| composition | bond length [Å], experimental |
|---|---|
| W (bcc, for W-W) | 2.734 |